Laboratory data

Dy3Ni19B10 (298 K) by measurement -> unit cell a = 13.172 Å, b = 8.734 Å, c = 5.785 Å
Fe(UO2)2(AsO4)2(H2O)12 (P42/n, kahlerite, synthetic) by measurement -> unit cell a = 14.3 Å, c = 21.97 Å
GdVO4 (I41/amd, zircon) by measurement -> unit cell a = 7.218 Å, c = 6.356 Å
SnO2 (P42/mnm) by measurement -> unit cell a = 4.72 Å, c = 3.17 Å
H3PMo12O40(H2O)14 (triclinic) by measurement -> unit cell a = 20.16 Å, b = 19.29 Å, c = 22.59 Å
Al3CuNi (hexagonal) by measurement -> unit cell a = 4.06 Å, c = 4.9 Å
BaZr0.8Y0.2O3 (Pm-3m, ceramic, cubic perovskite, oxygen-deficient, O3-delta) by measurement -> unit cell a = 4.222 Å
CuAsS (lautite) by measurement -> unit cell a = 11.35 Å, b = 5.456 Å, c = 3.749 Å
Fe(NH3)6(ClO4)2 (K2PtCl6 type) by measurement -> unit cell a = 11.52 Å
K2ReF6 (trigonal) by measurement -> unit cell a = 5.86 Å, c = 4.6 Å
Na4Al3Si9O24Cl (I4/m, marialite) by measurement -> unit cell a = 12.06 Å, c = 7.572 Å
KAlSi3O8 (triclinic, C-centred cell, K-exchanged albite (25 h, 910 C), about 99 mol% Or) by measurement -> unit cell a = 8.584 Å, b = 12.972 Å, c = 7.224 Å